ErPt2 was studied experimentally, and its Curie-Weiss temperature equals 1 K.

Nd2NiB10 (Pbam) was studied experimentally, and its Curie-Weiss temperature equals -20 K.

As measured, SrRuO3 (polycrystal) is found to have a Curie-Weiss temperature of 164 K.

MnS (fcc magnetic-ion lattice) was studied experimentally, and its Curie-Weiss temperature equals -528 K.

CeBe13 (from fit above 150 K) was studied experimentally, and its Curie-Weiss temperature equals -240 K.

As measured, Fe5(InTe4)2 (amorphous, Curie-Weiss fit above 200 K) is found to have a Curie-Weiss temperature of 80 K.

As measured, Fe0.2Co0.8Ti is found to have a Curie-Weiss temperature of -42 K.

As measured, Dy2Fe3Si5 (P4/mnc, Sc2Fe3Si5 type) is found to have a Curie-Weiss temperature of -11 K.

As measured, PrMn2Si2 is found to have a Curie-Weiss temperature of 290 K.

RbMnCl3 (hexagonal) was studied experimentally, and its Curie-Weiss temperature equals -204 K.

As measured, Co1.8Zn0.2TiO4 (Fd-3m, ceramic, spinel, Curie-Weiss fit 77 to 300 K) is found to have a Curie-Weiss temperature of -104 K.

CoCl2 (fit to data above 0 C) was studied experimentally, and its Curie-Weiss temperature equals 47 K.

Pr7Ni3 was studied experimentally, and its Curie-Weiss temperature equals -2 K.

Mn3.67Sn (P63/mmc, Ni3Sn type) was studied experimentally, and its Curie-Weiss temperature equals -275 K.

As measured, MnAs (P63/mmc, NiAs type, approximate, from paramagnetic NiAs-type phase above 398 K) is found to have a Curie-Weiss temperature of 270 K.

YMnO3 (orthorhombic) was studied experimentally, and its Curie-Weiss temperature equals -67 K.